Measurements on CuHfSi2 (P4/nmm, AsCuSiZr type, for Cu-Si) yield a bond length of 2.52 Å.